Experimental results

Experiments find that Ba0.94Ca0.06Ti0.93Hf0.07O3 (ceramic, R-O phase boundary) has a ferroelectric Curie temperature of 98 °C.
Experiments find that NaNbO3 has a ferroelectric Curie temperature of -200 °C.
Experiments find that PbZrO3 (ceramic, antiferroelectric at room temperature; Curie point to cubic paraelectric phase) has a ferroelectric Curie temperature of 230 °C.
Experiment gives Pb3Fe2WO9 (perovskite) a ferroelectric Curie temperature of -75 °C.